{"formula": "Lu2SiO5 (Ce- or Pr-doped)", "source": "lab-measured", "density [g/cm³]": 7.4}
{"formula": "CsBa2SnS4Cl (β, tetragonal)", "source": "lab-measured", "density [g/cm³]": 4.438}